Reported measurements

| compound | formation enthalpy [kJ/mol], measured |
|---|---|
| Ca2V2O7 (298 K) | -3088.6 |
| AgBr (298 K) | -99 |
| CaAl2O4 (298 K) | -2327 |
| (Pt(NH3)4)Cl2 (298.15 K) | -728 |
| Sb2O3 (β, cubic) | -721 |
| TiNi3 (P63/mmc, D024) | -140 |
| SbI3 (R-3, 298 K) | -95.4 |
| CdTe (F-43m, zincblende, 298.15 K) | -100.5 |
| RbI (298 K) | -333.8 |
| BaSO4 (precipitated, 298.15 K) | -1466.5 |
| KBH4 | -229 |
| NaBO2 (hexagonal, 298 K) | -975.7 |
| TiS2 (A (low-temperature solid), 298 K) | -407.1 |
| CsOH (298.15 K) | -416.2 |
| Zn3N2 (Ia-3, 298 K) | -22.6 |
| PuBi (298 K) | -117 |
| BaCO3 (298 K) | -1218.8 |
| ZrCl4 | -981.8 |
| SiO2 (α-cristobalite, 298 K) | -909.48 |
| Tl2Te (298 K) | -80.3 |
| TiB (literature value) | -158.8 |
| HgI2 (298 K) | -105.44 |
| Tl5Te2Cl (298 K) | -377.1 |
| Na6Si2O7(H2O)11 (298 K) | -6895 |